Laboratory data

- Gd (Im-3m, bcc, 1535 K): density (experimental) 7.807 g/cm³